{"formula": "Tl2Ba2Ca3Cu4O12 (I4/mmm)", "source": "measured", "unit cell": "a = 3.85 Å, c = 41.94 Å"}